Reported measurements

Researchers measured CdSe (direct; wurtzite or zinc blende not distinguished, 300 K) and found that its band gap is 1.8 eV.
When Cu3LuS3 (P-3, trigonal, thermal gap from conductivity, conductivity) is measured, the band gap is 1.5 eV.
Researchers measured VO2 (monoclinic, approximate, from occupied-state edge shift below Fermi energy, semiconducting state, X-ray photoemission, 300 K) and found that its band gap is 0.7 eV.
When CuGa3S5 (powder, chalcopyrite-type) is measured, the band gap is 2.4 eV.
When CuBr (F-43m, zincblende) is measured, the band gap is 3.1 eV.
When ZnTe (direct, at zone centre, estimated for 0 K, 0 K) is measured, the band gap is 2.4 eV.
Researchers measured InSb (direct) and found that its band gap is 0.2 eV.
When Be0.1Al0.9B12 (tetragonal, related to α-AlB12, thermal gap from conductivity above about 800 K, composition approximate, electrical conductivity) is measured, the band gap is 2.1 eV.
Researchers measured Mg2SiO4 (Pnma, forsterite, normal-incidence specular reflectance, 300 K) and found that its band gap is 8.7 eV.
Researchers measured LiCl (Fm-3m, rock-salt, approximate) and found that its band gap is 10.0 eV.
When Ba4Ge3S9Cl2 (P63) is measured, the band gap is 2.9 eV.
Researchers measured GaSb (0 K) and found that its band gap is 0.8 eV.
When GaP (F-43m, zincblende, 300 K) is measured, the band gap is 2.3 eV.
Researchers measured Zn0.85Mg0.15O (film) and found that its band gap is 3.6 eV.
Researchers measured NaCl (Fm-3m) and found that its band gap is 8.8 eV.
Researchers measured PbTe (direct, 0 K) and found that its band gap is 0.2 eV.